Experimental results

Ge (interstitial, for Cu, 1023 to 1173 K) was studied experimentally, and its activation energy of diffusion equals 0.18 eV.

Cu (for Cu) was studied experimentally, and its activation energy of diffusion equals 2.2 eV.

As measured, Ni (for H) is found to have an activation energy of diffusion of 0.37 eV.

As measured, ZrC (for C) is found to have an activation energy of diffusion of 4.9 eV.

ZnS (sulphur pressure 0.5 atm, for S, 973 to 1163 K) was studied experimentally, and its activation energy of diffusion equals 3.4 eV.

NaAlSi3O8 (for O, 623 to 1073 K) was studied experimentally, and its activation energy of diffusion equals 0.92 eV.

Si (self-interstitial contribution to self-diffusion only, derived from metal diffusion, for Si) was studied experimentally, and its activation energy of diffusion equals 4.8 eV.

Ge (for Al) was studied experimentally, and its activation energy of diffusion equals 3.5 eV.

As measured, Cu (for Co, 973 to 1348 K) is found to have an activation energy of diffusion of 2.3 eV.

Pt (for Pt) was studied experimentally, and its activation energy of diffusion equals 3 eV.

Au (fcc, for Au) was studied experimentally, and its activation energy of diffusion equals 1.8 eV.

As measured, Ni (for H) is found to have an activation energy of diffusion of 0.38 eV.